Experimental results

Experiments find that InSb (at 182 nm, 298 K) has a refractive index of 1.06.